compound, source, refractive index
"Al2O3 (R-3c, at 589 nm, corundum, synthetic, least principal value)", measured, 1.762
"Be3Al2Si6O18 (at 589 nm, beryl, colourless, along c)", measured, 1.5678
"LiTaO3 (at 900 nm, along c, 293 K)", measured, 2.1491
"Zn(ClO4)2(H2O)6 (at 589 nm, least principal value)", measured, 1.487
"FeCO3 (at 589 nm, siderite, along c)", measured, 1.633
"NaH2PO4(H2O)1 (at 589 nm, orthorhombic, single index listed)", measured, 1.4852
"GaAs (at 1000 nm, wavelength approximate)", measured, 3.49
"NaCl (Fm-3m, at 72000 nm, rock salt)", measured, 3.8
"KH2AsO4 (at 546 nm, tetragonal (-42m), along c)", measured, 1.521
"FeS2 (Pa-3, at 496 nm, pyrite type)", measured, 2.5
"RbFe(SO4)2(H2O)12 (at 718 nm, alum, relative to air, 280 to 293 K)", measured, 1.477
"CaMg0.25Al1.5Si1.25O6 (at 589 nm, clinopyroxene, least principal value)", measured, 1.692
"Ge20Sb15Se65 (amorphous, at 10000 nm)", measured, 2.5858
P (red), measured, 2.6
"Fe7Si8O22(OH)2 (at 589 nm, grunerite, anisotropic crystal)", measured, 1.71
"SiC (F-43m, at 500 nm, 3C)", measured, 2.7
"Ca2BaSi3O9 (P-1, at 589 nm, walstromite, least principal value)", measured, 1.668
KBr (at 1768 nm), measured, 1.5385
"Sr(OH)2(H2O)8 (P4/mcc, at 589 nm, tetragonal, smaller principal index)", measured, 1.4758
"Al2O3 (at 633 nm, in the basal plane)", measured, 1.77
(NH4)2PdCl4 (middle principal value), measured, 1.736
"SiO2 (at 435.8 nm, quartz, in the basal plane, 291 K)", measured, 1.5538
"Cs6Te(MoO4)6(H2O)7 (at 589 nm, middle principal value)", measured, 1.716
Ca2Be3O5 (Fm-3m), measured, 1.638
LiYF4 (middle principal value), measured, 1.454
"Pb11CrO16 (P6322, at 589 nm, santanaite, along c)", measured, 2.12
NH4I (extrapolated to infinite wavelength), measured, 1.633
"FeTa2O6 (P42/mnm, at 671 nm, tapiolite, along c)", measured, 2.42
"SrF2 (at 656.2 nm, 288 K)", measured, 1.4367
"CaHAsO4(H2O)2 (at 589 nm, pharmacolite, synthetic, least principal value)", measured, 1.5825
NaF (at 405 nm), measured, 1.3319
NaCl (at 2700 nm), measured, 1.525